{"formula": "GaAs (n-type)", "source": "lab-measured", "electron mobility [cm²/(V s)]": 5000}
{"formula": "GaAs0.6P0.4 (highest experimental value, Hall, 77 K)", "source": "lab-measured", "electron mobility [cm²/(V s)]": 17000}
{"formula": "InP (cubic, 300 K)", "source": "lab-measured", "electron mobility [cm²/(V s)]": 5400}
{"formula": "Si (1e+17 carriers per cm³, 300 K)", "source": "lab-measured", "electron mobility [cm²/(V s)]": 800}